Values from experiment

Li0.648Zn0.2Ti0.5Mn0.05Fe1.598O4 (Fd-3m, ceramic, spinel, sintered 1283 K for 4 h, 95.8% main phase) by measurement -> unit cell a = 8.364 Å
Eu2Mo2O7 (Fd-3m, pyrochlore) by measurement -> unit cell a = 10.38 Å
RuSe2 (Pa-3, C2 (pyrite type)) by measurement -> unit cell a = 5.92 Å
SrFeO2.5 by measurement -> unit cell a = 5.671 Å, b = 15.59 Å, c = 5.528 Å
YCo5 (P6/mmm, CaCu5 type) by measurement -> unit cell a = 4.935 Å, c = 3.955 Å
HCs3(TiO)4(GeO4)3(H2O)4 (tetragonal pharmacosiderite, approximate value) by measurement -> unit cell a = 11.2 Å
(Mg0.2Fe0.8)3Al2Si3O12 (Ia-3d, almandite-pyrope (garnet), 296 K) by measurement -> unit cell a = 11.523 Å
Ti (Im-3m, bcc, high-temperature phase, above 885 C) by measurement -> unit cell a = 3.3 Å